Experiments find that As2S3 (orpiment, specific gravity) has a density of 3.5 g/cm³.
Experiment gives K2SeO4 (orthorhombic) a density of 3.07 g/cm³.
Experiments find that Cu (Fm-3m, fcc, 99.95% Cu, 0.04% O, 293 K) has a density of 8.89 g/cm³.
Experiment gives Ca3(SiO3OH)2(H2O)2 (Cc, afwillite) a density of 2.63 g/cm³.
Experiments find that AlN (theoretical density) has a density of 3.26 g/cm³.
Experiments find that Au0.144Ag0.856 has a density of 11.76 g/cm³.
Experiments find that Bi7Te3 (hedleyite) has a density of 8.91 g/cm³.
Experiment gives CaCO3 (Pnma, aragonite, printed as specific gravity) a density of 2.95 g/cm³.
Experiment gives CaTiSiO5 (titanite) a density of 3.523 g/cm³.
Experiments find that Y3Al5O12 (garnet, doped with 1 at% Nd) has a density of 4.56 g/cm³.
Experiment gives UO2 (Fm-3m, fluorite) a density of 10.91 g/cm³.
Experiments find that MnO2 (Pnma, ramsdellite, from unit cell) has a density of 4.874 g/cm³.
Experiment gives Zn (hex) a density of 7.14 g/cm³.
Experiment gives FeAl3.25 a density of 3.844 g/cm³.
Experiments find that NaAl(SO4)2(H2O)12 (Pa-3, cubic, H4_15 type) has a density of 1.675 g/cm³.
Experiments find that CeB4 (theoretical density) has a density of 5.74 g/cm³.